formula	monoclinic angle β (experimental) [°]
TbP5O14 (type I)	90.49
KMg3AlSi3O10F2 (fluor-phlogopite 1M, 298 K)	99.92
Nd4Si2O7N2	110.64
ZnWO4 (wolframite type)	90.05
Gd2Cl2C2	95.23
Na2Tl4P6O18(H2O)2	101.43
S (β)	95.92
As4Se4 (monoclinic)	106.44
K2PbCu4O2(SO4)4 (eleomelanite, monoclinic)	104.41
Li12Zn2(GeO4)4 (powder, γII-Li3PO4 type)	90.08
NbSe2Br2 (monoclinic)	113.9
(NH4)2Ga2Ge2Se8 (monoclinic)	92.4
MnSnTa2O8 (wodginite)	91.1
Ba(OH)2(H2O) (γ (monoclinic))	111.45
(NH4)2(SO4)0.92(HAsO4)0.08Te(OH)6	106.73
(Lu0.097Y0.903)2SiO5 (Ce-doped, 298 K)	122.19
Ag3.5Bi7.5S13 (pavonite homologue, idealized composition)	94.5
NH3B3H7 (monoclinic, 193 K)	115.2
ZnH2P2O7	106.2
PbSeO3 (molybdomenite, monoclinic)	112.75
ZnAs2	102.19
Er2SiO5 (RE Oxy B type, monoclinic, I2/c setting)	103
TlFeS2 (monoclinic, synthetic)	144.6
NaMgSO4F (monoclinic)	114.09
NaNiO2 (O'3)	110.5
InTeCl (monoclinic)	92.1
CuZn(CO3)(OH)2 (rosasite, monoclinic cell, P2_1/m or P2_1)	90.06
Li6B4O9 (293 K)	92.65
K2Cu2GeS4 (monoclinic)	112.83
MnFe2(PO4)2(OH)2(H2O)4 (earlshannonite)	93.95
Ca2FeB2Si2O10 (homilite, natural mineral, Fe0.90Mn0.03, slight OH)	90.61
Be(OH)2 (clinobehoite)	98.93